PtTi3 is a metal (E_g = 0 eV). Nb0.875Ti0.125 is a metal (E_g = 0 eV). Ti75Ta25 has no band gap: it is a metal. Titanium diboride (TiB2) has a band gap of 0 eV. It is a metal.